Values from experiment

NaNbO3 (in the basal plane, 298 K) | measured | static permittivity 76
CdS (P63mc, wurtzite, clamped, in the basal plane) | measured | static permittivity 8.7
Ba4(Pr0.4Sm0.6)9.3333Ti17.25Ga1O54 (ceramic, tungsten bronze, microwave frequency) | measured | static permittivity 78
BaSO4 (baryte, field along vibration direction of middle refractive index, middle principal value) | measured | static permittivity 12